| Compound | E_g (eV) |
|---|---|
| OsTa | 0 |
| OsSbS | 1.2 |